{"formula": "Ag8GeTe6 (incongruent)", "source": "measured", "melting point [°C]": 644}
{"formula": "WC (hexagonal)", "source": "measured", "melting point [°C]": 2867}
{"formula": "Sn7S3I8 (incongruent)", "source": "measured", "melting point [°C]": 410}
{"formula": "(FSNO)3 (cis isomer, molecular solid)", "source": "measured", "melting point [°C]": 17.4}
{"formula": "NbC (approximate)", "source": "measured", "melting point [°C]": 3500}
{"formula": "MgCl2(H2O)6", "source": "measured", "melting point [°C]": 115}
{"formula": "Ag0.855Cd0.145 (melting point or solidus)", "source": "measured", "melting point [°C]": 850}
{"formula": "H2SO4(H2O) (congruent)", "source": "measured", "melting point [°C]": 8.56}